SrPd₂P₂ is a metal, with no bandgap.

As₃Pd₅ is a metallic conductor, and has no bandgap.